CaMn2Be3(SiO4)3 (trimerite) was studied experimentally, and its density equals 3.404 g/cm³.

BN (P63mc, wurtzite, theoretical (X-ray) density) was studied experimentally, and its density equals 3.49 g/cm³.